Ba3GeS5
Band gap: 3.0 eV

LaPt4Ge12
Band gap: 0 eV